Reported measurements

In the laboratory, In0.95Mn0.05P (film, highest observed, Mn-ion-implanted and pulsed-laser-annealed InP, approximate Mn content) shows a Curie temperature of 40 K. According to lab measurements, Y6Fe23 has a Curie temperature of 484 K. According to lab measurements, CuFe2O4 (amorphous, film, rf sputtered, possibly contains ordered clusters) has a Curie temperature of 720 K. In the laboratory, GdCd (Pm-3m, CsCl type) shows a Curie temperature of 256 K. In the laboratory, Co75B10Si15 (amorphous) shows a Curie temperature of 660 K. According to lab measurements, Pr2Co7B3 (P6/mmm) has a Curie temperature of 328 K. In the laboratory, CrAlGe (TiSi2 type) shows a Curie temperature of 80 K. In the laboratory, MnCo2O4 (spinel) shows a Curie temperature of 170 K.